Experimental results

- ZrC (fcc, 298 K): formation enthalpy (measured) -184.6 kJ/mol
- Mo2B: formation enthalpy (measured) -121 kJ/mol
- GaI3 (orthorhombic): formation enthalpy (measured) -238.9 kJ/mol
- CrO3 (298 K): formation enthalpy (measured) -578 kJ/mol
- PbS (298 K): formation enthalpy (measured) -96.7 kJ/mol
- B2O3 (crystalline, 298 K): formation enthalpy (measured) -1277 kJ/mol
- CrI2 (298 K): formation enthalpy (measured) -158.26 kJ/mol
- HfO2 (monoclinic, 298 K): formation enthalpy (measured) -1113 kJ/mol
- FeS (298 K): formation enthalpy (measured) -95 kJ/mol
- LiClO4: formation enthalpy (measured) -368.6 kJ/mol
- Cr2(SO4)3 (298 K): formation enthalpy (measured) -2931 kJ/mol
- CeO2 (298 K): formation enthalpy (measured) -1084 kJ/mol